In the laboratory, TlI (3d5/2, for I) shows a core-level binding energy of 619 eV.

According to lab measurements, P3N5 (1s, for N) has a core-level binding energy of 397.8 eV.